Experimental results

Experiment gives Si (at 1360 nm) a refractive index of 3.5.

Experiments find that FeCO3 (at 589 nm, siderite, natural mineral, along c) has a refractive index of 1.635.

Experiment gives Ca3Si2O7 (at 589 nm, rankinite, biaxial crystal) a refractive index of 1.644.

Experiments find that SrCl2(H2O)2 (at 589 nm, least principal value) has a refractive index of 1.5942.

Experiment gives BaF2 (at 1000 nm, wavelength approximate) a refractive index of 1.47.

Experiment gives K2SO4 (at 434 nm, orthorhombic, middle principal value) a refractive index of 1.5024.

Experiment gives K2Co(SO4)2(H2O)6 (at 656 nm, monoclinic, middle principal value) a refractive index of 1.4842.

Experiments find that Ca16Si24O60(OH)8(H2O)14 (P-1, at 589 nm, gyrolite, natural mineral, least principal value) has a refractive index of 1.535.

Experiments find that NH4La(SO4)2(H2O) (at 589 nm, least principal value) has a refractive index of 1.596.

Experiments find that (NH4)2(UO2)(NO3)4(H2O)2 (at 589 nm, greatest principal value) has a refractive index of 1.639.

Experiments find that BaTiO3 (at 532.1 nm, point group 4mm, in the basal plane) has a refractive index of 2.476.

Experiments find that VO(OH)2 (at 589 nm, duttonite, middle principal value) has a refractive index of 1.9.

Experiment gives MgO (at 500 nm) a refractive index of 1.74.

Experiments find that K2Si2O5 (at 589 nm, orthorhombic, least principal value) has a refractive index of 1.502.

Experiments find that Y3Al5O12 (doped with 1 at.% Nd, 298 K) has a refractive index of 1.82.

Experiment gives GdCl3(H2O)6 (at 589.3 nm, monoclinic, greatest principal value) a refractive index of 1.584.